When ZrSiO4 (at 589.3 nm, zircon, approximate, varies between samples, in the basal plane) is measured, the refractive index is 1.923.
Researchers measured TiO2 (P42/mnm, rutile, average index) and found that its refractive index is 2.68.
When Ca2B5O8(OH)2Cl (at 589 nm, hilgardite, greatest principal value) is measured, the refractive index is 1.664.
Researchers measured NaBr(H2O)2 (at 589 nm, least principal value) and found that its refractive index is 1.5128.
When GaN (P63mc, at 360 nm, wurtzite, at band gap wavelength) is measured, the refractive index is 2.67.
When ZnTe (at 633 nm) is measured, the refractive index is 2.983.
Researchers measured BaCl2(H2O)2 (P21/c, at 589 nm, monoclinic, greatest principal value) and found that its refractive index is 1.66.
Researchers measured AlPO4 (at 589 nm, rhombohedral, in the basal plane, 298 K) and found that its refractive index is 1.5247.
Researchers measured LiRbB4O7 (at 400.5 nm, least principal value, 298 K) and found that its refractive index is 1.5266.
When H2O (ice, typical value, in the basal plane) is measured, the refractive index is 1.309.
Researchers measured MnO2 (at 589 nm) and found that its refractive index is 2.25.
Researchers measured FeCl2 (at 589 nm, lawrencite, hexagonal) and found that its refractive index is 1.567.
Researchers measured KH2PO4 (at 623.4 nm, tetragonal, in the basal plane, 298 K) and found that its refractive index is 1.5079.
When Ta2O5 (film, at 500 nm, electron-beam evaporated) is measured, the refractive index is 2.16.
When BaCl2(H2O)2 (monoclinic, yellow light, middle principal value) is measured, the refractive index is 1.644.
Researchers measured Mn2SiO4 (at 589 nm, tephroite, middle principal value) and found that its refractive index is 1.807.
When TiO2 (P42/mnm, at 579.1 nm, rutile, along c) is measured, the refractive index is 2.919.
When Na2Si2O5 (at 589 nm, monoclinic, middle principal value) is measured, the refractive index is 1.51.
Researchers measured (UO2)(MoO4)(H2O)4 (P21/c, at 589 nm, umohoite, greatest principal value) and found that its refractive index is 1.915.
When Ca3BaAl6SO16 (cubic) is measured, the refractive index is 1.5759.
Researchers measured CuCl (wavelength region 0.4-20.5 um) and found that its refractive index is 1.93.
When AgGaS2 (at 10600 nm, along c, 293 K) is measured, the refractive index is 2.29.
When Fe2(SO4)2(OH)2(H2O)3 (at 589 nm, metahohmannite, least principal value) is measured, the refractive index is 1.709.
Researchers measured In2O3 (film) and found that its refractive index is 2.02.